Measured properties

In the laboratory, TiO2 (at 632.8 nm) shows a refractive index of 2.58.
In the laboratory, Ca4(OH)2Si6O15(H2O)3 (at 589 nm, gyrolite, along c) shows a refractive index of 1.535.
In the laboratory, SiO2 (amorphous, at 2060 nm) shows a refractive index of 1.437.
According to lab measurements, ZrSiO4 (at 589 nm, zircon, natural, 1.3 wt% HfO2, in the basal plane) has a refractive index of 1.93.
According to lab measurements, Ge (at 590.4 nm) has a refractive index of 5.71.
In the laboratory, Ca4Al2O7(SO3)(H2O)12 (at 589 nm, hexagonal, in the basal plane) shows a refractive index of 1.504.
In the laboratory, SiO2 (amorphous, at 1500 nm, fused quartz, 297 K) shows a refractive index of 1.4447.
In the laboratory, BPO4 (at 589 nm, along c) shows a refractive index of 1.6013.